Values from experiment

Task: give the experimental result for KNa2B3Si12O30 (at 589 nm, poudretteite).
Answer: birefringence 0.021

Task: give the experimental result for MgSO4(H2O)7 (at 589 nm, epsomite, gamma minus alpha).
Answer: birefringence 0.028

Task: give the experimental result for NaAlSiO4 (at 589 nm, nephelite).
Answer: birefringence 0.004

Q: What birefringence has been measured for LiNbO3 (at 589 nm, trigonal)?
A: 0.09.

Task: give the experimental result for K2Cu(SeO4)2(H2O)6 (at 589 nm, monoclinic Tutton's salt).
Answer: birefringence 0.0248

Q: What birefringence has been measured for Ca2MgSi2O7 (åkermanite)?
A: 0.006.

Q: What birefringence has been measured for CaAl2O4 (at 589 nm)?
A: 0.02.

Task: give the experimental result for TiO2 (P42/mnm, at 589 nm, rutile, uniaxial positive).
Answer: birefringence 0.29